Reported measurements

As measured, Mn2Y(AsO4)(OH)4 (retzian, natural mineral) is found to have a density of 4.15 g/cm³.